Bi2Pt has a bandgap of 0 eV. It is a metal.

EuPt4Ge12 is a metal (E_g = 0 eV).

ScPt2 is a metal (E_g = 0 eV).

PuPt2 is metallic, so its bandgap is 0 eV.